Reported measurements

Gd2O2SO4 (powder, orthorhombic) by measurement -> unit cell b = 4.052 Å
ZrSe3 (monoclinic) by measurement -> unit cell a = 5.41 Å, b = 3.75 Å, c = 9.44 Å
Be (hcp) by measurement -> unit cell a = 2.28 Å
Zn2SiO4 (S1_3 type) by measurement -> unit cell a = 13.96 Å, c = 9.35 Å